compound & method & formation enthalpy [kJ/mol] \\
\hline
ZnSe & experiment & -170.3 \\
RbI (cubic, 298 K) & experiment & -331.8 \\
Li2CO3 (C2/c, monoclinic, 298 K) & experiment & -1215 \\
Ca(OH)2 (portlandite, 298 K) & experiment & -985.8 \\